Experimental results

- Nb (Snoek relaxation activation energy, 0.014% C, for C): interstitial migration energy (experimental) 139.3 kJ/mol
- AgBr (approximate, for Ag): interstitial migration energy (experimental) 11 kJ/mol